Experimental results

Q: What density has been measured for BCN (powder, hexagonal, X-ray density, sample 1 of 3)?
A: 2.257 g/cm³.

Task: give the experimental result for Ni0.9328Cr0.0672 (furnace-cooled from 1273 K, 293 K).
Answer: density 8.86 g/cm³

Task: give the experimental result for ZrTi2O6 (srilankite).
Answer: density 4.77 g/cm³

Task: give the experimental result for In2S3 (β, 300 K).
Answer: density 4.63 g/cm³

Task: give the experimental result for AgCl (80 K).
Answer: density 5.683 g/cm³

Task: give the experimental result for FeS2 (Pnnm, marcasite, specific gravity).
Answer: density 4.89 g/cm³

Task: give the experimental result for Fe13Ge8 (P63/mmc, η).
Answer: density 7.77 g/cm³

Q: What density has been measured for CoO (cubic, 298 K)?
A: 6.45 g/cm³.

Q: What density has been measured for Tl2Ga2SnSe6 (tetragonal, calculated from X-ray lattice parameters)?
A: 5.99 g/cm³.

Task: give the experimental result for Ni(NO3)2(H2O)6.
Answer: density 2.065 g/cm³

Task: give the experimental result for Mg (polycrystal, extruded, >99.9% purity).
Answer: density 1.738 g/cm³

Task: give the experimental result for Gd0.99Nd0.01VO4 (I41/amd, zircon, Nd-doped, nominally 1 at%).
Answer: density 5.47 g/cm³

Q: What density has been measured for CrI2?
A: 5.02 g/cm³.

Q: What density has been measured for Na2ZrSi3O9(H2O)3 (R32, hilairite, calculated from X-ray cell)?
A: 2.73 g/cm³.

Task: give the experimental result for BaAl2Si2O8 (celsian, typical value for natural mineral).
Answer: density 3.25 g/cm³

Q: What density has been measured for Na4Cr(CN)6(H2O)10 (P21/c)?
A: 1.54 g/cm³.

Task: give the experimental result for NI3(NH3) (orthorhombic).
Answer: density 3.5 g/cm³

Task: give the experimental result for MgHAsO4(H2O)7 (roesslerite, 288 K).
Answer: density 1.943 g/cm³

Task: give the experimental result for Fe (α).
Answer: density 7.875 g/cm³

Task: give the experimental result for Ca2.93Mg0.07Al0.02Si0.98O4.99 (Cm, powder, M3, X-ray density).
Answer: density 3.154 g/cm³

Q: What density has been measured for Nd (298 K)?
A: 7.01 g/cm³.

Q: What density has been measured for Y (293 K)?
A: 4.468 g/cm³.

Task: give the experimental result for Ca2MnO3.85F0.15 (I4/mmm, powder, K2NiF4 type, from measured lattice constants, 298 K).
Answer: density 4.038 g/cm³

Q: What density has been measured for Ba(Yb0.5Nb0.5)O3 (perovskite-type)?
A: 7.199 g/cm³.

Q: What density has been measured for Fe3S4 (Fd-3m, spinel, from unit cell)?
A: 4.08 g/cm³.

Q: What density has been measured for KAlSi3O8 (sanidine, synthetic)?
A: 2.56 g/cm³.

Q: What density has been measured for La4Ge3Se2S10 (rhombohedral, calculated from X-ray cell)?
A: 4.605 g/cm³.

Task: give the experimental result for BN (F-43m, polycrystal, cubic, compact pressed at 2360 C, no residual graphitic BN).
Answer: density 3.48 g/cm³

Q: What density has been measured for Ca5(SiO4)2(OH)2 (P21/c, calcium chondrodite, X-ray density)?
A: 2.825 g/cm³.

Q: What density has been measured for PuTe (Fm-3m, NaCl type, from X-ray cell)?
A: 10.33 g/cm³.

Q: What density has been measured for ZnO (P63mc, wurtzite)?
A: 5.665 g/cm³.

Task: give the experimental result for La (hexagonal close packed, 298 K).
Answer: density 6.145 g/cm³